| composition | bond length [Å], measured |
|---|---|
| Na2Ru(NO2)4(NO)(OH)(H2O)2 (nitro ligand, shorter of two, for N-O) | 1.212 |